Laboratory data

Measurements on AgGaSe2 (at 725 nm, in the basal plane) yield a refractive index of 2.8452.
By experiment, one obtains for Mg(UO2)2(PO4)2(H2O)8 (at 589 nm, Mg-autunite, along c) a refractive index of 1.559.
Measurements on KI (at 405 nm) yield a refractive index of 1.7184.
Measurements on KCl (at 589 nm, sylvite) yield a refractive index of 1.5.
By experiment, one obtains for NaCl (at 2200 nm) a refractive index of 1.53.
By experiment, one obtains for Na2SiO3(H2O)6 (at 589 nm, β, greatest principal value) a refractive index of 1.485.
Measurements on CaTiO3 (at 589 nm, mean index) yield a refractive index of 2.4.
Measurements on Ni2Si (film, at 619.9 nm, polycrystalline film) yield a refractive index of 2.075.
By experiment, one obtains for As (amorphous, at 800 nm, grey amorphous) a refractive index of 3.35.
Measurements on SiO2 (at 589 nm, high (β) quartz, mean refractive index, high-temperature polymorph) yield a refractive index of 1.54.
By experiment, one obtains for SiO2 (at 589 nm, quartz, lower of the two principal indices) a refractive index of 1.54.
Measurements on K2Ni(CN)4(H2O)3 (at 589 nm, least principal value) yield a refractive index of 1.4657.